Experimental results

formula	electron mobility (experimental) [cm²/(V s)]
InN (F-43m, film, 3.8e+19 carriers per cm³, zincblende, optical mobility from plasmon broadening, using calculated effective mass)	580
Si (conductivity below 0.03 S/cm at 300 K, Hall, 300 K)	1700
GaAs (cubic, -43m, undoped, 300 K)	8500
InP (film, 1e+15 carriers per cm³, n-type epitaxial layer, carriers = net donor density, Hall, 300 K)	5500
PbS (Fm-3m, NaCl type, limited by polar optical scattering)	600
TiO2 (P42/mnm, rutile, n-type, deduced from Seebeck data, along a, 298 K)	0.16
SiO2 (amorphous, low field, approximate, 298 K)	20
Si (Fd-3m, diamond, second laboratory, drift, 300 K)	1350
ZnO (9e+16 carriers per cm³, n-type, Hall, 298 K)	190
Cd0.9Zn0.1Te (drift)	838
Ge	4000
ZnSe (film, 3.2e+15 carriers per cm³, n-type, MOCVD-grown, 77 K)	1710